Reported measurements

Na2Si2O5 (β, form stable up to 951 K, 298 K) | experimental | formation enthalpy -589.8 kcal/mol
CoS (precipitated) | experimental | formation enthalpy -20 kcal/mol
CaI2 (CdI2 type, 298 K) | experimental | formation enthalpy -127.5 kcal/mol
UHg3 | experimental | formation enthalpy -4.4 kcal/mol
GdCl3 (298 K) | experimental | formation enthalpy -239.6 kcal/mol
MnSb (NiAs type, 298 K) | experimental | formation enthalpy -6.5 kcal/mol
FeS (troilite, 298 K) | experimental | formation enthalpy -23.9 kcal/mol
Ca(ClO2)2 (298 K) | experimental | formation enthalpy -162.1 kcal/mol
FeBr2 (298 K) | experimental | formation enthalpy -59.5 kcal/mol
La2O3 (298 K) | experimental | formation enthalpy -447 kcal/mol
AgNO2 (298 K) | experimental | formation enthalpy -11.6 kcal/mol
B (amorphous, relative to crystalline beta boron, 298 K) | experimental | formation enthalpy 0.9 kcal/mol
C24K (298 K) | experimental | formation enthalpy -16.6 kcal/mol
CuCl2 (298 K) | experimental | formation enthalpy -53 kcal/mol
Ba(BrO3)2(H2O) (298 K) | experimental | formation enthalpy -243.84 kcal/mol
BaCO3 (crystalline) | experimental | formation enthalpy -283 kcal/mol
PrO2 | experimental | formation enthalpy -231.5 kcal/mol
FeSO4(H2O)7 (298 K) | experimental | formation enthalpy -718.7 kcal/mol
MnBr2 (298 K) | experimental | formation enthalpy -96 kcal/mol
HgO (298 K) | experimental | formation enthalpy -21.4 kcal/mol
VC0.88 (Fm-3m, NaCl type) | experimental | formation enthalpy -24.1 kcal/mol
MgAg (298 K) | experimental | formation enthalpy -9.2 kcal/mol
ZrSi (298 K) | experimental | formation enthalpy -35.3 kcal/mol
PuH2 (298 K) | experimental | formation enthalpy -31.7 kcal/mol